Experimental results

[experimental] SrTaO2N (powder, perovskite, diffuse reflectance onset, 298 K): optical gap = 2.1 eV